Measured properties

AgF2 | measured | magnetic order antiferromagnetic
Ge0.91Mn0.09Te | measured | magnetic order ferromagnetic
MnBr2 | measured | magnetic order antiferromagnetic
MnAu2 (body-centered tetragonal, helical spin structure) | measured | magnetic order antiferromagnetic
Ce2RhIn8 (P4/mmm, tetragonal) | measured | magnetic order antiferromagnetic
Fe3AlC0.66 (Pm-3m, perovskite, carbon content approximate) | measured | magnetic order ferromagnetic
Rb2MnCl4 (I4/mmm, tetragonal) | measured | magnetic order antiferromagnetic
Nb2Co4O9 | measured | magnetic order antiferromagnetic
La0.33Sr0.67FeO3 (charge-ordered) | measured | magnetic order antiferromagnetic
FeNi (P4/mmm, L1_0, atomically ordered) | measured | magnetic order ferromagnetic
Ho3Fe5O12 | measured | magnetic order ferrimagnetic
PuP (NaCl type) | measured | magnetic order ferromagnetic
TbNiSn (Pnma, zero field, two coexisting incommensurate propagation vectors, 1.5 K) | measured | magnetic order antiferromagnetic
CeNi0.87Cu0.13Sn | measured | magnetic order antiferromagnetic
ErRh4B4 (below the reentrant transition) | measured | magnetic order ferromagnetic
Fe2(MoO4)3 (L-type, net moment near zero at lowest temperatures) | measured | magnetic order ferrimagnetic
Nd3Ni10Co3B2 | measured | magnetic order ferromagnetic
FeCo (ordered structure) | measured | magnetic order ferromagnetic
Sm0.5Ca0.5MnO3 (Pnma, polycrystal, bulk sample, CE-type, charge ordered) | measured | magnetic order antiferromagnetic
FeOOH (goethite, with weak parasitic ferromagnetism) | measured | magnetic order antiferromagnetic
UCoGe | measured | magnetic order ferromagnetic
UNSe | measured | magnetic order ferromagnetic
Ni2MnAl (Fm-3m, L2_1) | measured | magnetic order ferromagnetic
CeTe (below 2 K, zero field) | measured | magnetic order antiferromagnetic
CoCl2 (R-3m, CdCl2 type, ferromagnetic layers coupled antiferromagnetically, low field) | measured | magnetic order antiferromagnetic
Fe3C (cementite, orthorhombic) | measured | magnetic order ferromagnetic
Ba2NiReO6 (P3m1, powder, six-layer hexagonal) | measured | magnetic order antiferromagnetic
Nd2Co9.8Fe4.2B | measured | magnetic order ferromagnetic
Pr2CuO4 (non-collinear, Cu sublattice) | measured | magnetic order antiferromagnetic
Ba2NaOsO6 | measured | magnetic order ferromagnetic
YbFeO3 (orthorhombic distorted perovskite, Fe spins slightly canted, weak ferromagnetism) | measured | magnetic order antiferromagnetic
GdAsSe (orthorhombic, distorted PbFCl type) | measured | magnetic order antiferromagnetic